Reported measurements

Mo (300 K) was studied experimentally, and its bulk modulus equals 272.5 GPa.
Ag was studied experimentally, and its bulk modulus equals 103.6 GPa.